Values from experiment

| formula | bond length [Å], experimental |
|---|---|
| NH4H2PO4 (I-42d, for P-O) | 1.536 |
| Yb2Si2O7 (C2/m, shortest of the Si-O distances, for Si-O) | 1.614 |
| YbC2 (I4/mmm, CaC2 type, for Yb-C, 5 K) | 2.404 |
| Mg (hcp, for Mg-Mg) | 3.196 |
| Nd2Zr3(MoO4)9 (average, first Zr-O polyhedron, for Zr-O) | 2.074 |
| NiZr2 (I4/mcm, CuAl2 type (C16), extrapolated to 0 K, for Ni-Zr, 0 K) | 2.761 |
| Cs2TiCl6 (Fm-3m, K2PtCl6 type, for Ti-Cl) | 2.35 |
| Cu2O (for Cu-O) | 1.8411 |
| MgHPO3(H2O)6 (R3, shorter of two Mg-O distances, for Mg-O) | 2.056 |
| OsSb2 (Pnnm, marcasite/loellingite type, for Sb-Sb, 298 K) | 2.889 |
| Dy (cph, for Dy-Dy) | 3.5 |
| As2S5 (amorphous, bridging S, three per As, for As-S) | 2.3 |